Measured properties

[lab-measured] Al2SiO5 (P-1, kyanite, mean over AlO6 octahedra, for Al-O): bond length = 1.9 Å
[lab-measured] La2(SO4)3(H2O)9 (P63/m, La(1)-O(1), twelve-coordinate La site, for La-O): bond length = 2.6 Å
[lab-measured] RuTe2 (Pa-3, pyrite type, for Ru-Te): bond length = 2.6 Å
[lab-measured] Cs2Mo6S6 (P63/m, Tl2Mo6Se6 type, within Mo3 triangle, for Mo-Mo): bond length = 2.7 Å
[lab-measured] Cs6Mo24Se26 (R-3, within Mo(4) triangle, for Mo-Mo): bond length = 2.7 Å
[lab-measured] Cr (Im-3m, bcc (A2), for Cr-Cr, 100 K): bond length = 2.5 Å
[lab-measured] WSBr4 (terminal W-S bond in dimeric molecular solid, for W-S): bond length = 2.1 Å
[lab-measured] ZrSiO4 (I41/amd, zircon, for Si-O): bond length = 1.6 Å
[lab-measured] NdP5O14 (P21/c, average, 8-coordinate Nd, for Nd-O): bond length = 2.4 Å
[lab-measured] Ba4Sm2Cu2O9 (Pnn2, powder, shortest basal Cu-O in CuO5 pyramid; oxygen-deficient O9-z, for Cu-O): bond length = 1.9 Å
[lab-measured] Co3O4 (Fd-3m, spinel, for Co-O): bond length = 1.9 Å
[lab-measured] Na6Pd(SO3)4(H2O)2 (I41/a, tetragonal, first of two independent anions, for Pd-S): bond length = 2.3 Å
[lab-measured] Mg28Ge10O48 (Pbam, Mg(4)-O(5), for Mg-O): bond length = 2.3 Å
[lab-measured] (NH4)2V(NH3)Cl5 (for V-N): bond length = 2.1 Å
[lab-measured] Ag3NSeO3 (R3c, α, for Ag-N): bond length = 2.2 Å
[lab-measured] LaFe0.93Zn0.07O3 (Pnma, powder, orthorhombic perovskite, Pbnm, Fe/Zn-O2 bond, mixed site, for Fe-O): bond length = 2 Å